Fe3Si5Y2 is a metallic conductor, and has no band gap.

Yttrium phosphate has a band gap of 8.1 eV.